Experimental results

## Tb5Si2Ge2 (monoclinic (M), monoclinic phase, from linear fit to inverse susceptibility)
Lab-measured results
Curie temperature: 112 K

## Y2Fe17 (P63/mmc, Th2Ni17 type)
Lab-measured results
Curie temperature: 324 K

## Cr0.92V0.08O2
Lab-measured results
Curie temperature: 344 K

## Zn0.944Mn0.056GeP2 (insulating, sealed ampoule growth)
Lab-measured results
Curie temperature: 312 K